Fe (99.98% purity) | measured | resistivity 9.71 μΩ cm
Ce (298 K) | measured | resistivity 81.1 μΩ cm
Ce (fcc, 273 K) | measured | resistivity 77 μΩ cm
Cu (99.999% Cu, 293 K) | measured | resistivity 1.647 μΩ cm
Cu0.335Mn0.665 (373 K) | measured | resistivity 139.1 μΩ cm
Fe0.38Ni0.62 (polycrystal, 298 K) | measured | resistivity 20 μΩ cm
Pd (Fm-3m, fcc, 273 K) | measured | resistivity 9.92 μΩ cm
Li | measured | resistivity 8.5 μΩ cm
Ho (P63/mmc, hcp, along c, 300 K) | measured | resistivity 54 μΩ cm
Pt0.779Rh0.221 (polycrystal, 13 wt% Rh, annealed wire, 77 K) | measured | resistivity 12.8 μΩ cm
Eu (Im-3m, bcc) | measured | resistivity 89 μΩ cm
Mn (P4132, β, approximate value, 273 K) | measured | resistivity 91 μΩ cm
V2O3 (corundum, metallic phase, printed as conductivity, 300 K) | measured | resistivity 400 μΩ cm
Ti5Si3 | measured | resistivity 54.9 μΩ cm
Pd0.27Co0.73 (film, electrodeposited from pyrophosphate bath) | measured | resistivity 74 μΩ cm
Au0.9112Pd0.0888 (273 K) | measured | resistivity 5.21 μΩ cm
Ti (ideal part, residual resistivity subtracted, 273 K) | measured | resistivity 41.36 μΩ cm
Cu (annealed, 373 K) | measured | resistivity 2.28 μΩ cm
Ru (hcp) | measured | resistivity 6.7 μΩ cm
UAsS (P4/nmm, PbFCl type, in the basal plane, 300 K) | measured | resistivity 270 μΩ cm
Ba (residual resistivity subtracted, 80 K) | measured | resistivity 7.8 μΩ cm
Au0.1526Pd0.8474 (293 K) | measured | resistivity 19.53 μΩ cm
Ag0.297Pd0.703 (30 wt% Ag, 273 K) | measured | resistivity 40.4 μΩ cm
ScSi1.66 (293 K) | measured | resistivity 40.6 μΩ cm
Na (293 K) | measured | resistivity 4.72 μΩ cm
Ni (amorphous, film, thin amorphous film) | measured | resistivity 100 μΩ cm
Co2CrAl (Fm-3m, polycrystal, L2_1, annealed 1100 K) | measured | resistivity 57 μΩ cm
Am (298 K) | measured | resistivity 68 μΩ cm
GdSi2 (293 K) | measured | resistivity 263 μΩ cm
Tl (conductivity, 298 K) | measured | resistivity 17.9 μΩ cm
WSi2 | measured | resistivity 12.6 μΩ cm
Cu0.157Pd0.843 (293 K) | measured | resistivity 29.51 μΩ cm